CaO is characterized by a band gap of around 7.0 eV.

Ca₃Co₄Sn₁₃ is metallic, so its band gap is 0 eV.

CaGdAlO₄ and CaAlSiN₃ have band gaps of 4.5 and 4.91 eV, respectively.